Experimental results

When Si (donor, 0/+ transition, for interstitial B) is measured, the defect level below the conduction band is 0.13 eV.

Researchers measured SiC (P63mc, film, 4H, acceptor, Z1/2 centre, negative-U two-electron emission, for C vacancy) and found that its defect level below the conduction band is 0.63 eV.

When Ge (acceptor -/2-, substitutional, apparent activation energy including 0.050 eV capture barrier, for Fe) is measured, the defect level below the conduction band is 0.342 eV.

When ZnSe (filled Mn level, approximate optical threshold, single-beam, for Mn, 298 K) is measured, the defect level below the conduction band is 2.1 eV.

When Ge (donor, substitutional, dilute limit, for P) is measured, the defect level below the conduction band is 0.012 eV.

Researchers measured Si (heavily doped tunnel diode, for Au) and found that its defect level below the conduction band is 0.54 eV.

Researchers measured Si (donor, for O) and found that its defect level below the conduction band is 0.03 eV.

When Si (interstitial Mn, donor, 0/+ transition, for Mn) is measured, the defect level below the conduction band is 0.46 eV.

Researchers measured SiC (R3m, 15R, donor, heavily doped, nitrogen concentration about 3e18 cm-3, for N) and found that its defect level below the conduction band is 0.032 eV.

Researchers measured Si (for Ru) and found that its defect level below the conduction band is 0.24 eV.

When Ge (Fd-3m, diamond, shallow donor, for P) is measured, the defect level below the conduction band is 0.013 eV.

Researchers measured Si (donor, interstitial, implanted, annealed 670 C, for K) and found that its defect level below the conduction band is 0.1 eV.

When GaAs (EL2, double donor, As on Ga site, approximate, for As antisite) is measured, the defect level below the conduction band is 0.75 eV.

Researchers measured Si (donor, SiO4 complex formed at 400-500 C, for O) and found that its defect level below the conduction band is 0.16 eV.

When Si (diamond, donor, substitutional, for P) is measured, the defect level below the conduction band is 0.044 eV.

When Si (E center, electron-irradiated n-type, for vacancy-phosphorus pair) is measured, the defect level below the conduction band is 0.4 eV.

Researchers measured GaN (P63mc, wurtzite, donor, for N vacancy) and found that its defect level below the conduction band is 0.051 eV.

When SiC (film, 4H, M1 peak of bistable M center, n-type, proton implanted, for C interstitial) is measured, the defect level below the conduction band is 0.42 eV.

Researchers measured Si (acceptor E2 level, n-type P-doped, plastically deformed 1.6%, for dislocation) and found that its defect level below the conduction band is 0.43 eV.

Researchers measured TiO2 (film, optical peak energy, N-doped film, tentatively singly charged vacancy, for O vacancy, 300 K) and found that its defect level below the conduction band is 1.18 eV.

Researchers measured Si (acceptor, C-H-Si bond-centred hydrogen, for carbon-hydrogen complex) and found that its defect level below the conduction band is 0.16 eV.

When SiC (P63mc, 4H, Z1/2 centre, for C vacancy) is measured, the defect level below the conduction band is 0.6 eV.

Researchers measured Si (-/0 transition, emission activation energy, for divacancy) and found that its defect level below the conduction band is 0.4 eV.

Researchers measured ZnO (acceptor, on Zn site, for Ag) and found that its defect level below the conduction band is 0.23 eV.

When Si (acceptor, 0/- transition, for divacancy) is measured, the defect level below the conduction band is 0.42 eV.

Researchers measured Ge (acceptor, for Ag) and found that its defect level below the conduction band is 0.28 eV.

Researchers measured GaP (F-43m, zincblende, recombination centre, Zn on Ga site, O on P site, for Zn-O pair) and found that its defect level below the conduction band is 0.3 eV.

When SiC (6H, donor, for V) is measured, the defect level below the conduction band is 1.35 eV.

Researchers measured Si (ascribed to V2O2, float-zone, high-temperature electron irradiated, for V2O2 complex) and found that its defect level below the conduction band is 0.36 eV.

When Si (donor, interstitial Cu, for Cu) is measured, the defect level below the conduction band is 0.15 eV.

When SiC (P63mc, 6H, donor, second of three inequivalent sites, for N) is measured, the defect level below the conduction band is 0.14 eV.

Researchers measured SiC (R3m, 330R, donor, thermal ionization energy at nitrogen concentration about 3e18 cm-3, for N) and found that its defect level below the conduction band is 0.06 eV.